## PuSi2 (P6/mmm, β, AlB2 type, Si-deficient, composition near Pu2Si3, for Si-Si)
Measured results
bond length: 2.2 Å

## Tl0.96Ba2NdCu2O6.96 (equatorial Cu-O(1), for Cu-O)
Measured results
bond length: 2 Å

## NH4Cl (Pm-3m, CsCl type, ammonium centre to Cl, 8-coordination, phase below 184 C, for NH4-Cl)
Measured results
bond length: 3.4 Å

## MnTe2 (Pa-3, pyrite structure, for Mn-Te)
Measured results
bond length: 2.9 Å

## Y0.4Pr0.6Ba2Cu3O7 (orthorhombic, Cu(1)-O(1) bond, for Cu-O)
Measured results
bond length: 1.9 Å

## OsSb2 (Pnnm, marcasite/loellingite type, for Sb-Sb, 298 K)
Measured results
bond length: 2.9 Å

## K3CO3F (R-3c, for K-F)
Measured results
bond length: 2.6 Å

## BaUO4 (uranyl bond, for U-O)
Measured results
bond length: 1.9 Å

## H3PO4 (P21/c, monoclinic, to O(IV), for P-O, 298 K)
Measured results
bond length: 1.6 Å

## Mg2SiO4 (Pnma, forsterite, Mg(2)-O(1), one bond, for Mg-O)
Measured results
bond length: 2.2 Å

## Cs2HfI6 (Fm-3m, K2PtCl6 type, for Hf-I)
Measured results
bond length: 2.8 Å

## Cs2LiCr(CN)6 (for Cr-C, 381 K)
Measured results
bond length: 2.1 Å

## Hg2Cl2 (β, tetragonal, for Hg-Hg)
Measured results
bond length: 2.6 Å

## CaGeO3 (perovskite, average, 6-coordinated Ge, for Ge-O)
Measured results
bond length: 1.9 Å

## TmP (Fm-3m, NaCl type (B1), for Tm-P)
Measured results
bond length: 2.8 Å

## Rb2Pd(CN)4(H2O) (Pnna, C(1)-N(1), for C-N)
Measured results
bond length: 1.2 Å

## Ru(SO3H)2(NH3)4 (P21/c, to N(1), for Ru-N)
Measured results
bond length: 2.1 Å

## BN (P63mc, w-BN, for B-N)
Measured results
bond length: 1.6 Å

## Ce (hexagonal, for Ce-Ce)
Measured results
bond length: 3.6 Å

## Si3N4 (P63, β, Si-N1, longer, for Si-N)
Measured results
bond length: 1.7 Å

## MnBr2(H2O)4 (P21/c, cis, monoclinic, longer of two Mn-Br distances, for Mn-Br)
Measured results
bond length: 2.9 Å

## PCl5 (CsCl type, PCl4+ PCl6-, in PCl6- anion, equatorial, for P-Cl)
Measured results
bond length: 2 Å

## Ca2P2O7 (β, average, terminal O, anion with 131° P-O-P angle, for P-O)
Measured results
bond length: 1.5 Å

## Mg2SiO4 (Pnma, forsterite, Mg(1)-O(1) bond, for Mg-O, 298 K)
Measured results
bond length: 2.1 Å

## VOSO4 (β, orthorhombic, single short bond in distorted MO6 octahedron, for V-O)
Measured results
bond length: 1.6 Å

## In2O3 (Ia-3, bixbyite, In1 site, six equal bonds, for In-O)
Measured results
bond length: 2.2 Å

## SmOF (CaF2 type, for Sm-(O,F))
Measured results
bond length: 2.4 Å

## UO3 (Pm-3m, ReO3 type, for U-O)
Measured results
bond length: 2.1 Å

## YBa2Cu3O6.91 (Pmmm, orthorhombic, Cu(1)-O(4), along chain, O site partially occupied, for Cu-O)
Measured results
bond length: 1.9 Å

## TlCl2 (I41/a, scheelite type, Tl(III)-Cl, for Tl-Cl)
Measured results
bond length: 2.4 Å

## KReO4 (I41/a, for Re-O)
Measured results
bond length: 1.7 Å

## MoCl3 (paired metal atoms in distorted layer structure, for Mo-Mo)
Measured results
bond length: 2.8 Å